Measured properties

[measured] (NH4)2Zn(SO4)2(H2O)6 (H4_4 ((NH4)2Mg(SO4)2(H2O)6 type)): unit cell = a = 9.21 Å, b = 12.48 Å, c = 6.23 Å
[measured] NH4F (P63mc, wurtzite, 298 K): unit cell = a = 4.44 Å, c = 7.17 Å
[measured] BaAl2Si2O8 (α-hexacelsian): unit cell = c = 15.6 Å
[measured] Mn0.3Fe2.7O4 (Fd-3m, spinel): unit cell = a = 8.43 Å